Values from experiment

## Pb (approximate rounded value)
Lab-measured results
shear modulus: 5 GPa

## C (diamond, isotropic-solid value)
Lab-measured results
shear modulus: 536 GPa